{"formula": "Mg (hcp)", "source": "experimental", "heat capacity [J/(mol K)]": 25.2}
{"formula": "Nd (hexagonal, 293 K)", "source": "experimental", "heat capacity [J/(mol K)]": 27.2}
{"formula": "Mo (Im-3m, bcc, 298 K)", "source": "experimental", "heat capacity [J/(mol K)]": 24.54}
{"formula": "Zr (293 K)", "source": "experimental", "heat capacity [J/(mol K)]": 26}
{"formula": "Se (crystalline, 300 K)", "source": "experimental", "heat capacity [J/(mol K)]": 24.52}
{"formula": "Fe3O4 (magnetite)", "source": "experimental", "heat capacity [J/(mol K)]": 155}
{"formula": "Sb2S3 (black, 298.15 K)", "source": "experimental", "heat capacity [J/(mol K)]": 119.9}
{"formula": "Al2O3 (α (corundum), 298 K)", "source": "experimental", "heat capacity [J/(mol K)]": 78.99}
{"formula": "Si3N4 (300 K)", "source": "experimental", "heat capacity [J/(mol K)]": 101}
{"formula": "Cr (293 K)", "source": "experimental", "heat capacity [J/(mol K)]": 24.6}
{"formula": "Na2HPO4(H2O)12 (solid)", "source": "experimental", "heat capacity [J/(mol K)]": 554}
{"formula": "BeO (298 K)", "source": "experimental", "heat capacity [J/(mol K)]": 25.45}
{"formula": "NbBr5 (298 K)", "source": "experimental", "heat capacity [J/(mol K)]": 147.9}
{"formula": "FeSO4 (Cmcm, 298.15 K)", "source": "experimental", "heat capacity [J/(mol K)]": 100.5}
{"formula": "Th", "source": "experimental", "heat capacity [J/(mol K)]": 26.7}
{"formula": "VB2 (hexagonal)", "source": "experimental", "heat capacity [J/(mol K)]": 48.6}